## Fe80B20 (amorphous, rapidly quenched, 298 K)
Lab-measured results
saturation magnetisation: 1.55 T

## Co (0 K)
Lab-measured results
saturation magnetisation: 1.76 T

## Fe (α, 298 K)
Lab-measured results
saturation magnetisation: 2.15 T

## Y3Fe3.8Ga1.2O12 (film, garnet, 4 um epitaxial CVD film on GGG(111))
Lab-measured results
saturation magnetisation: 0.0075 T

## Fe0.942Si0.058 (3 wt% Si, 298 K)
Lab-measured results
saturation magnetisation: 2 T

## Er (4 K)
Lab-measured results
saturation magnetisation: 3.41 T

## Cu0.4Mn0.6Fe2O4
Lab-measured results
saturation magnetisation: 0.289 T

## Fe
Lab-measured results
saturation magnetisation: 2.204 T